Values from experiment

## Nd (N4,5, for Nd)
Experimental results
core-level binding energy: 118 eV

## Ti2O3 (film, Ti 2p3/2, minor component of native passive layer on Ti6Al4V film, for Ti)
Experimental results
core-level binding energy: 456.5 eV

## Lu (4d5/2, for Lu)
Experimental results
core-level binding energy: 196.2 eV

## Ni (3p, for Ni)
Experimental results
core-level binding energy: 67 eV